Reported measurements

Task: give the experimental result for Mo0.8B3 (hexagonal).
Answer: unit cell a = 5.203 Å, c = 6.349 Å

Task: give the experimental result for ScN (Fm-3m, rocksalt).
Answer: unit cell a = 4.502 Å

Task: give the experimental result for WSi2 (I4/mmm, body-centered tetragonal).
Answer: unit cell a = 3.22 Å, c = 7.87 Å

Task: give the experimental result for Y0.8Gd0.2Ba1.9Sr0.1Cu3O6.69 (ceramic, orthorhombic, YBa2Cu3O7-δ type).
Answer: unit cell a = 3.824 Å, b = 3.878 Å, c = 11.706 Å

Q: What unit cell has been measured for K2OsO4(H2O)2 (I4/m, tetragonal)?
A: a = 5.6 Å, c = 9.48 Å.

Q: What unit cell has been measured for KIO3 (E2_1 (perovskite type), listed as cubic)?
A: a = 4.47 Å.

Q: What unit cell has been measured for Rb2Hg6S7 (tetragonal)?
A: a = 13.922 Å, c = 4.12 Å.

Task: give the experimental result for La2SiO4Se (orthorhombic, 111 K).
Answer: unit cell a = 6.279 Å, b = 7.306 Å, c = 11.177 Å

Task: give the experimental result for CrNbO4 (rutile).
Answer: unit cell a = 4.644 Å, c = 3.011 Å

Q: What unit cell has been measured for P3N3F6 (orthorhombic)?
A: a = 6.948 Å, b = 12.19 Å, c = 8.723 Å.

Q: What unit cell has been measured for Pb7S2Br10 (P63/m, hexagonal)?
A: a = 12.273 Å, c = 4.319 Å.

Task: give the experimental result for Sr(UO2)(SeO3)2.
Answer: unit cell a = 5.672 Å, b = 6.763 Å, c = 11.262 Å

Q: What unit cell has been measured for FeSO4(H2O)7 (melanterite)?
A: a = 14.11 Å, b = 6.51 Å, c = 11.02 Å.

Q: What unit cell has been measured for YbFeCuO4 (R-3m, (1,1)-type)?
A: c = 24.1 Å.

Task: give the experimental result for TiN.
Answer: unit cell a = 4.249 Å

Task: give the experimental result for U3O8 (orthorhombic low-temperature form).
Answer: unit cell a = 6.704 Å, b = 11.95 Å, c = 4.142 Å

Q: What unit cell has been measured for LaZn13 (Fm-3c, NaZn13 type, Zn-rich phase boundary)?
A: a = 12.096 Å.

Q: What unit cell has been measured for PrBr3 (P63/m, hexagonal)?
A: a = 7.92 Å, c = 4.38 Å.

Q: What unit cell has been measured for Ni0.602Si0.398 (θ, hexagonal high-temperature Ni2Si, 39.8 at.% Si alloy quenched from 964 C)?
A: a = 3.805 Å, c = 4.89 Å.

Task: give the experimental result for Ba0.7Sr0.3RuO3 (P63/mmc, 6H perovskite).
Answer: unit cell a = 5.675 Å, c = 13.994 Å

Q: What unit cell has been measured for Al3O3N (Fd-3m, spinel)?
A: a = 7.94 Å.

Task: give the experimental result for Fe3Si2O5(OH)4 (P31m, greenalite).
Answer: unit cell a = 5.598 Å, c = 7.213 Å

Task: give the experimental result for Ca(NH3)6I2 (Fm-3m, K2PtCl6 type (J1_1)).
Answer: unit cell a = 11.26 Å

Task: give the experimental result for MgNdSi2O5N (diopside type pyroxene).
Answer: unit cell a = 9.763 Å, b = 8.988 Å, c = 5.351 Å

Task: give the experimental result for Ga2S3 (P63mc, β (B4), modification above 550 C).
Answer: unit cell a = 3.69 Å, c = 6.03 Å

Task: give the experimental result for Ag (Fm-3m, powder, fcc, in calcined multiphase oxide composite powder).
Answer: unit cell a = 4.09 Å

Q: What unit cell has been measured for NdFe10.5V1.5 (I4/mmm, ThMn12 type)?
A: a = 8.565 Å, c = 4.774 Å.

Q: What unit cell has been measured for NiBi (NiAs type)?
A: a = 4.08 Å.

Q: What unit cell has been measured for SmMo6Se8 (R-3, rhombohedral, hexagonal axes)?
A: a = 9.43 Å, c = 11.87 Å.

Task: give the experimental result for SnS2 (film, β, hexagonal, sprayed at 350 C, 0.07 mol/l Sn precursor).
Answer: unit cell a = 3.603 Å, c = 5.873 Å

Task: give the experimental result for Rb4PdAu2Cl12 (cubic).
Answer: unit cell a = 20.53 Å

Q: What unit cell has been measured for Rb2W6O18 (hexagonal tungsten bronze, approximate value)?
A: a = 7.4 Å, c = 7.6 Å.